Reported measurements

composition	unit cell (experimental)
Cs7Si136 (Fd-3m, powder, type II clathrate, broad diffraction lines)	a = 14.64 Å